Reported measurements

formula	thermal conductivity (measured) [W/(m K)]
SiC (polycrystal, β, cubic, CVD, along growth direction, mean of seven slices)	345